By experiment, one obtains for NaCl an elastic constant C44 of 12.66 GPa.
By experiment, one obtains for Ti0.751Nb0.219Zr0.02Ta0.007O0.003 (Im-3m, β (bcc)) an elastic constant C44 of 34.4 GPa.
Measurements on CuCl (300 K) yield an elastic constant C44 of 14.5 GPa.
Measurements on Ta (773 K) yield an elastic constant C44 of 76.2 GPa.
Measurements on NaCl (halite, 1050 K) yield an elastic constant C44 of 9.66 GPa.
By experiment, one obtains for NaCl (300 K) an elastic constant C44 of 12.79 GPa.
By experiment, one obtains for AgCl (cubic, 298 K) an elastic constant C44 of 6.22 GPa.
By experiment, one obtains for BN (cubic) an elastic constant C44 of 480 GPa.
By experiment, one obtains for Si (Fd-3m, diamond, lightly doped, 300 K) an elastic constant C44 of 79.6 GPa.
By experiment, one obtains for Si an elastic constant C44 of 78 GPa.
By experiment, one obtains for SrF2 (cubic, 298 K) an elastic constant C44 of 31.7 GPa.
Measurements on Co2SiO4 (500 K) yield an elastic constant C44 of 45.7 GPa.
By experiment, one obtains for RbCl (Fm-3m, rocksalt) an elastic constant C44 of 4.8 GPa.
Measurements on CsCl (cubic, 298 K) yield an elastic constant C44 of 8 GPa.
By experiment, one obtains for (ZrO2)0.8792(Y2O3)0.1208 (cubic, 473 K) an elastic constant C44 of 59.5 GPa.
By experiment, one obtains for Si (Fd-3m, diamond, 293 K) an elastic constant C44 of 79.57 GPa.
By experiment, one obtains for NaF (295 K) an elastic constant C44 of 28.1 GPa.
Measurements on CoO (Fm-3m, NaCl structure) yield an elastic constant C44 of 86 GPa.
By experiment, one obtains for MgO (293 K) an elastic constant C44 of 148 GPa.
By experiment, one obtains for NH4LiSO4 (285.15 K) an elastic constant C44 of 15.47 GPa.
Measurements on ZnO (hexagonal, 293 K) yield an elastic constant C44 of 46.1 GPa.
By experiment, one obtains for Cu0.682Al0.281Ni0.037 (bcc austenite β, 298 K) an elastic constant C44 of 95.9 GPa.
Measurements on NH4H2PO4 (tetragonal) yield an elastic constant C44 of 8.5 GPa.
By experiment, one obtains for Ti (P63/mmc, α, hexagonal close-packed, adiabatic, 298 K) an elastic constant C44 of 46.7 GPa.